Measured properties

TbVO3 (distorted perovskite, for V, 4.2 K) by measurement -> ordered moment 1.14 μB
NiMn (ordered, alternate (001) Ni and Mn layers, for Mn) by measurement -> ordered moment 4 μB
Fe3Pt (ordered fcc, for Fe) by measurement -> ordered moment 2.7 μB
YbCo2Si2 (for Yb) by measurement -> ordered moment 1.4 μB
CeIn3 (for Ce) by measurement -> ordered moment 0.65 μB
K2FeF5 (extrapolated to 0 K, for Fe, 0 K) by measurement -> ordered moment 3 μB
DyBa2Fe3O8 (P4/mmm, for Fe, 10 K) by measurement -> ordered moment 3.8 μB
CeIn3 (Pm-3m, Cu3Au type, for Ce) by measurement -> ordered moment 0.5 μB
FePd3 (Pm-3m, Cu3Au type, for Pd) by measurement -> ordered moment 0.5 μB
NpMn2 (Fd-3m, cubic Laves phase (MgCu2 type), for Mn) by measurement -> ordered moment 0.2 μB
CoAl0.5Fe1.5O4 (Fd-3m, spinel, octahedral B site, for Co, 295 K) by measurement -> ordered moment 2.66 μB
FeGe (P6/mmm, hexagonal, for Fe, 4.2 K) by measurement -> ordered moment 1.67 μB